Measurements on SnO2 (cassiterite, approximate specific gravity of mineral) yield a density of 7 g/cm³.

By experiment, one obtains for Sn (gray tin (α), given as specific gravity, 298 K) a density of 5.77 g/cm³.

By experiment, one obtains for Nd a density of 6.9563 g/cm³.

Measurements on Ca (specific gravity relative to water) yield a density of 1.58 g/cm³.

Measurements on RhSb3 (X-ray density) yield a density of 7.96 g/cm³.

Measurements on Cu6Sb (horsfordite) yield a density of 8.8 g/cm³.

By experiment, one obtains for Pd2B (orthorhombic, theoretical density from lattice) a density of 9.93 g/cm³.

Measurements on Mg2SiO4 (Pnma, forsterite, 298 K) yield a density of 3.21 g/cm³.

By experiment, one obtains for Ag (commercially pure, 298 K) a density of 10.49 g/cm³.

Measurements on Al2SiO5 (andalusite) yield a density of 3.15 g/cm³.

By experiment, one obtains for P4O10 (O-form, orthorhombic) a density of 2.72 g/cm³.

By experiment, one obtains for Cd (hexagonal, 293 K) a density of 8.64 g/cm³.

By experiment, one obtains for Si3N4 (fiber) a density of 3.2 g/cm³.

By experiment, one obtains for PbCO3 (Pnma, cerusite, aragonite type) a density of 6.58 g/cm³.

By experiment, one obtains for KAlSi3O8 (potassium feldspar) a density of 2.55 g/cm³.

By experiment, one obtains for PuC2 (theoretical (fully dense)) a density of 10.9 g/cm³.